Experimental results

formula, source, linear thermal expansion coefficient [10⁻⁶/K]
"BeO (ceramic, 99.5% BeO)", experimental, 6.9
"BaSmCo2O6 (double perovskite, oxygen-deficient (O6-delta), linear over whole range, 298 to 1373 K)", experimental, 21
"Zr (hcp, 293 K)", experimental, 5.8
"Eu (Im-3m, bcc)", experimental, 33.1
Y2O3, experimental, 9.1
"SiO2 (amorphous, fused silica, 150 K)", experimental, -0.1
"(ZrO2)0.86(MgO)0.14 (polycrystal, cubic, 298 to 1773 K)", experimental, 11.2
"Bi (linear term at 0 C of quadratic fit to measured length, 273 K)", experimental, 13.67